Measured properties

As measured, C (graphite, pore-free) is found to have a density of 2.26 g/cm³.